Values from experiment

composition	refractive index (measured)
Fe3B7O13Cl (R3c, at 589 nm, congolite, along c)	1.731
Be3Al2Si6O18 (P6/mcc, at 589 nm, beryl (emerald), synthetic emerald, Linde, along c)	1.569
Ca4Mg(AsO3OH)2(AsO4)2(H2O)4 (at 589 nm, irhtemite, least principal value)	1.634
Ti (film, at 1100 nm, typical value for PVD metal)	2.95
SbF3 (at 589 nm, greatest principal value)	1.667
GaSb (F-43m, at 1700 nm, zincblende, near band-gap wavelength)	4
Ta2O5 (film, at 550 nm)	2.1
CuSeO4(H2O)5 (triclinic, single value listed)	1.56